In the laboratory, Ge (1e+13 carriers per cm³, high purity, p-type, 77 K) shows a hole mobility of 4 m²/(V s).

According to lab measurements, Ge (photoexcited holes under room-temperature background radiation, Cu-doped, donors 2.2e14, acceptors 3.0e15 cm-3, Hall, 15 K) has a hole mobility of 5.6 m²/(V s).

In the laboratory, InP (298 K) shows a hole mobility of 0.016 m²/(V s).

According to lab measurements, InP (intrinsic, drift, 300 K) has a hole mobility of 0.015 m²/(V s).

In the laboratory, Si (low field, 298 K) shows a hole mobility of 0.045 m²/(V s).

In the laboratory, Si (intrinsic, 300 K) shows a hole mobility of 0.048 m²/(V s).

According to lab measurements, CdS (intrinsic, drift, 300 K) has a hole mobility of 0.005 m²/(V s).